## SiC (P63mc, 6H, maximum value, 300 K)
Experimental results
hole mobility: 90 cm²/(V s)

## InSb (F-43m, zincblende, light holes only, 300 K)
Experimental results
hole mobility: 12000 cm²/(V s)

## PbTe (2.6e+18 carriers per cm³, p-type, Au-doped 1.28e-3 at.%, Hall, 77 K)
Experimental results
hole mobility: 4100 cm²/(V s)

## Se (trigonal, approximate value)
Experimental results
hole mobility: 5 cm²/(V s)

## FeSi2 (Cmce, polycrystal, 3.7e+17 carriers per cm³, β, nondoped, p-type, sintered, about 95% dense, Hall, 300 K)
Experimental results
hole mobility: 2.1 cm²/(V s)

## Bi2Te3 (rhombohedral)
Experimental results
hole mobility: 500 cm²/(V s)

## CdTe (ZnS type)
Experimental results
hole mobility: 50 cm²/(V s)

## Si (film, 1e+16 carriers per cm³, p-type, 0.5 um (100) film on (100) spinel, Hall)
Experimental results
hole mobility: 30 cm²/(V s)